Experimental results

formula	unit cell (lab-measured)
Eu2O3 (cubic cell)	a = 10.87 Å